Experimental results

compound	elastic constant C13 (measured) [GPa]
CdS (hexagonal)	46.38
H2O (hexagonal ice, 268 K)	5.81
Tl (75 K)	30
Zn	55.37
Ti (hcp)	69
LiGaO2 (orthorhombic, point group mm2)	28
Si3N4 (298 K)	127
Ti (hexagonal, 1073 K)	68.8
CaSO4(H2O)2	26.8
SiO2 (quartz)	12.8
MnF2 (P42/mnm, rutile)	70.9
CdS (hexagonal)	48
Na3KAl4Si4O16 (nepheline)	19.2
Ho (P63/mmc, α, hcp, adiabatic, 300 K)	20.72
Ag0.3Zn0.7 (P63/mmc, hcp)	64
Y (75 K)	18
AlN (hexagonal, extracted by fitting measured SAW data)	106
PbTiO3	77
KH2AsO4	13.6
Zn (P63/mmc, hcp, adiabatic, 295 K)	53
Mn2SiO4 (300 K)	95.2
Ti (P63/mmc, hcp, 573 K)	69.2
Hg (rhombohedral, 83 K)	30.3
FeSO4(H2O)7 (monoclinic, unique axis along z)	20.8
CdS (greenockite)	48
Fe2SiO4 (fayalite, 440 K)	97
(NH4)2BeF4 (220 K)	16.6
GaSe (P-6m2, ε)	12.2
H2O (ice, 268 K)	5.81
Cd (hexagonal, 298 K)	41
PbTiO3	70
MgSiO3 (perovskite)	147